Measured properties

- YAlO3 (at 1078.5 nm, orthorhombic perovskite, along a): refractive index (measured) 1.9